Laboratory data

Fe3.18Al1.64Si3.18O12 (garnet, isothermal, K0' fixed at 4, 298 K) by measurement -> bulk modulus 164.6 GPa
Se by measurement -> bulk modulus 9.097 GPa
PbTe (cubic, from elastic constants) by measurement -> bulk modulus 41.3 GPa
Li (Im-3m, bcc) by measurement -> bulk modulus 11.8 GPa
EuMnO3 (orthorhombic, Birch-Murnaghan fit to compression data, 298 K) by measurement -> bulk modulus 185 GPa
Mg2SiO4 (wadsleyite (β), linear P-V fit, uncertainty 40 GPa) by measurement -> bulk modulus 166 GPa
ZnAl2O4 by measurement -> bulk modulus 201.7 GPa
Fe (298 K) by measurement -> bulk modulus 166 GPa
Si3N4 (ceramic, average over several tests) by measurement -> bulk modulus 216 GPa
UAs (8-coordinate, high-pressure phase) by measurement -> bulk modulus 121.6 GPa
Fe2SiO4 (olivine, adiabatic, Hill average of single-crystal constants, 298 K) by measurement -> bulk modulus 137.9 GPa
Zr (hcp) by measurement -> bulk modulus 94.9 GPa
Fe2SiO4 (Pnma, olivine, isothermal, K' fixed at 4, to 14.0 GPa, natural sample with minor Mn and Mg, 300 K) by measurement -> bulk modulus 132 GPa
CaF2 (Fm-3m, fluorite) by measurement -> bulk modulus 87 GPa
CaMgSi2O6 (C2/c, diopside, adiabatic) by measurement -> bulk modulus 111.2 GPa
Pb (isothermal, 240 K) by measurement -> bulk modulus 43.3 GPa
Mn2SiO4 (Pnma, olivine, isothermal, Hill average of single-crystal constants, 298 K) by measurement -> bulk modulus 127.88 GPa
NaCl (isothermal, 600 K) by measurement -> bulk modulus 19 GPa
OsN2 by measurement -> bulk modulus 358 GPa
BaFe1.39Cr0.61As2 (collapsed tetragonal, high-pressure phase, extrapolated to zero pressure, 298 K) by measurement -> bulk modulus 134.9 GPa
Er (hexagonal, adiabatic, from single-crystal elastic constants, Voigt average, 81 K) by measurement -> bulk modulus 46.8 GPa
KCl (from single-crystal elastic constants, 300 K) by measurement -> bulk modulus 17.8 GPa
Pd by measurement -> bulk modulus 196.1 GPa
Co by measurement -> bulk modulus 180 GPa